Experimental results

GaSb (F-43m, zinc blende, direct, 300 K) was studied experimentally, and its band gap equals 0.69 eV.